Measured properties

- KOH(H2O)2: standard entropy (measured) 151 J/(mol K)
- CaSO4 (298 K): standard entropy (measured) 106.5 J/(mol K)
- Na3VO4 (hexagonal, 298 K): standard entropy (measured) 190.1 J/(mol K)
- NbC (face-centred cubic, 298 K): standard entropy (measured) 37.2 J/(mol K)
- Sn (Fd-3m, grey, 298 K): standard entropy (measured) 44.3 J/(mol K)
- NH4ClO4 (orthorhombic, 298 K): standard entropy (measured) 184 J/(mol K)
- Li (298.2 K): standard entropy (measured) 28 J/(mol K)
- InCl3: standard entropy (measured) 138 J/(mol K)